As measured, MoO2 (298 K) is found to have a formation enthalpy of -132.5 kcal/mol.
HgCl (precipitated) was studied experimentally, and its formation enthalpy equals -32 kcal/mol.
As measured, HfSi (listed as formation energy, 298 K) is found to have a formation enthalpy of -34 kcal/mol.
CsHSO4 (orthorhombic) was studied experimentally, and its formation enthalpy equals -274 kcal/mol.
Na4P2O7 (298 K) was studied experimentally, and its formation enthalpy equals -762 kcal/mol.